Measured properties

compound & method & unit cell \\
\hline
ThMn2Ge2 (I4/mmm, ThCu2Si2 type, 77 K) & experiment & a = 4.045 Å, c = 10.906 Å \\
La2Se3 (I-43d, Th3P4-defect structure) & experiment & a = 9.055 Å \\
CoCO3 (R-3c, calcite type) & experiment & a = 4.662 Å, c = 14.963 Å \\
FeCl2(H2O)4 (monoclinic) & experiment & a = 8.28 Å, b = 7.17 Å, c = 5.91 Å \\